Experimental results

According to lab measurements, Sb (298.15 K) has a standard entropy of 45.72 J/(mol K).
In the laboratory, Al2Si2O7(H2O)2 (298 K) shows a standard entropy of 205 J/(mol K).
In the laboratory, Tm (298 K) shows a standard entropy of 72.5 J/(mol K).
In the laboratory, KBr (298.15 K) shows a standard entropy of 95.94 J/(mol K).
In the laboratory, Cu2O (cuprite, 298.15 K) shows a standard entropy of 93.14 J/(mol K).
According to lab measurements, Ag7TlSe4 (298 K) has a standard entropy of 652.9 J/(mol K).
In the laboratory, Na2CO3 (298.15 K) shows a standard entropy of 134.98 J/(mol K).
In the laboratory, FeAl2O4 (hercynite, 298 K) shows a standard entropy of 113.9 J/(mol K).
According to lab measurements, PH4I (P4/nmm, tetragonal, 298.15 K) has a standard entropy of 123 J/(mol K).
According to lab measurements, Ca10(PO4)6F2 (fluoroapatite, 298 K) has a standard entropy of 775.7 J/(mol K).
According to lab measurements, SiO2 (quartz, 298 K) has a standard entropy of 42.09 J/(mol K).
In the laboratory, ZnCl2 (298 K) shows a standard entropy of 108 J/(mol K).